Values from experiment

When Mg3B7O13Cl (at 589 nm, boracite) is measured, the refractive index is 1.667.